FeSiO3 (orthoferrosilite (orthorhombic)) | measured | density 3.96 g/cm³
HgSe (tiemannite, cubic, 298 K) | measured | density 8.239 g/cm³
BaTiO3 (powder, annealed commercial powder) | measured | density 6.011 g/cm³
Pb2As2O7 (P-1) | measured | density 7.15 g/cm³
Pr2SiO4Te (α, orthorhombic, calculated from X-ray cell) | measured | density 6.449 g/cm³
ZrO2 (P21/c, monoclinic) | measured | density 5.82 g/cm³
BN (hexagonal (layered), theoretical density from lattice) | measured | density 2.27 g/cm³
CuAlSiTe4 (tetragonal, calculated from X-ray cell) | measured | density 4.86 g/cm³
KNbO3 (488 K) | measured | density 4.605 g/cm³
Sm0.91Y0.09S (Fm-3m, polycrystal, NaCl type) | measured | density 5.78 g/cm³
NiO (cubic) | measured | density 6.8 g/cm³
U3Si (298 K) | measured | density 15.3 g/cm³
CaC2 | measured | density 2.3 g/cm³
InN (P63mc, wurtzite) | measured | density 6.91 g/cm³
K2Ti6O13 (whiskers) | measured | density 3.3 g/cm³
Cu2S (orthorhombic chalcocite) | measured | density 5.76 g/cm³